Values from experiment

| compound | elastic constant C12 [GPa], measured |
|---|---|
| SiO2 (trigonal) | 8 |
| Mn2SiO4 (olivine, 298 K) | 87 |
| Mg2GeO4 (olivine, 298 K) | 60 |
| AgCl (Fm-3m, NaCl type, 300 K) | 36 |
| SiO2 (β-quartz, high-temperature phase) | 16 |
| B (R-3m, β-B) | 241 |
| BAs (F-43m, zincblende, 298 K) | 80 |
| SiO2 (α-quartz, constant electric field, 298 K) | 6.8 |
| CoO (cubic, 298 K) | 145 |
| CaSO4(H2O)2 (gypsum, 298 K) | 41 |
| Xe (Fm-3m, fcc, 10 K) | 2.9 |
| LiH (adiabatic, 77 K) | 14 |
| Si (lightly doped, 300 K) | 64 |
| Mg0.75Fe0.36Al1.90O4 (Fd-3m, pleonaste, spinel, 298 K) | 163 |
| C (fcc-based) | 125 |
| MgO (Fm-3m, NaCl type, 298 K) | 95 |
| Ti (P63/mmc, α (hcp), 298 K) | 90 |
| MgO (300 K) | 96 |
| SrTiO3 (cubic) | 102 |
| ZnSe (cubic, 300 K) | 54 |
| MnO (500 K) | 112 |
| ReO3 (Pm-3m, ReO3 type, 303 K) | 7 |
| ThO2 (cubic, 298 K) | 106 |
| KBr (Fm-3m, NaCl type, 298 K) | 4.9 |
| Al (cubic) | 61 |
| Al (293 K) | 66 |
| PbMoO4 | 68 |
| Cu0.909Zn0.091 (300 K) | 114 |
| Th (300 K) | 49 |
| Al70.4Pd21.2Mn8.4 (quasicrystal) | 67 |
| Cu (cubic, adiabatic, 298 K) | 122 |
| Ni (cubic, 298 K) | 155 |